Laboratory data

| composition | heat capacity [J/(mol K)], measured |
|---|---|
| S (298 K) | 22.75 |
| H3BO3 (P-1, sassolite, 298 K) | 81.38 |
| ZnO (from polynomial fit against temperature, 298 K) | 37.725 |
| Zn (mean over temperature range, 273 to 373 K) | 25.7 |
| Na2SO4 (298 K) | 127.7 |
| InAs (cubic) | 47.78 |
| AlPO4 (α-quartz type, 298 K) | 93.06 |
| Pu (300 K) | 32.9 |
| C (Fd-3m, diamond, 273 K) | 5.04 |
| Ag2CrO4 (298 K) | 142.26 |
| Fe (273 K) | 23.5 |
| MoCl4 (298 K) | 118.3 |
| P | 22.4 |
| Cu (mean over the range, 273 to 373 K) | 24.5 |
| Ca3Al2Si3O12 (grossular, 298 K) | 330.1 |
| SiO2 (amorphous, fused silica, Corning 7957) | 45.3 |